Reported measurements

By experiment, one obtains for NiO (film, 1s, fitted component of corroded Ni coating surface, for O) a core-level binding energy of 529.5 eV.
Measurements on SnCl2 (Sn 4d, referenced to Au 4f5/2 at 87.0 eV, for Sn) yield a core-level binding energy of 25.2 eV.
Measurements on PdCl2 (film, 3d5/2, component in Pd-doped SnO2 film heat-treated at 120 C, for Pd) yield a core-level binding energy of 337.25 eV.
Measurements on Co (L2, for Co) yield a core-level binding energy of 794 eV.
By experiment, one obtains for Si (2p, approximate, for Si) a core-level binding energy of 99.5 eV.
By experiment, one obtains for WO3 (powder, 4f5/2, W6+ component, N,S co-doped, for W) a core-level binding energy of 37.7 eV.
Measurements on KCl (2p1/2, for Cl) yield a core-level binding energy of 200.6 eV.
Measurements on Ni (2p, species in wear transfer film, C 1s at 284.8 eV, for Ni) yield a core-level binding energy of 852.7 eV.
Measurements on MnO2 (1s, referenced to C 1s at 285.0 eV, for O) yield a core-level binding energy of 530.2 eV.
By experiment, one obtains for Cu2O (2p3/2, for Cu) a core-level binding energy of 932.8 eV.
Measurements on Er (4d, doublet unresolved, for Er) yield a core-level binding energy of 167.6 eV.
By experiment, one obtains for Cu2ZnSnS4 (film, 2p3/2; electrodeposited and sulfurised, for S) a core-level binding energy of 162 eV.
Measurements on (NH4)4Zn(OH)6Mo6O18(H2O)4 (1s, C 1s = 285 eV, sample at least partially dehydrated, for N) yield a core-level binding energy of 402.2 eV.
By experiment, one obtains for Pb (4f5/2, for Pb) a core-level binding energy of 141.2 eV.
Measurements on B (B 1s, for B) yield a core-level binding energy of 187.3 eV.
By experiment, one obtains for In2Te3 (3d5/2, for In) a core-level binding energy of 444.5 eV.
Measurements on LiF (1s, for Li) yield a core-level binding energy of 55.6 eV.
Measurements on BiVO4 (powder, O 1s, lattice oxygen, for O) yield a core-level binding energy of 529.3 eV.